Experimental results

- GdV2Al20 (Fd-3m, CeCr2Al20 type): unit cell (experimental) a = 14.56 Å
- Cu2Hg2SF6 (polycrystal, cubic, 298 K): unit cell (experimental) a = 10.715 Å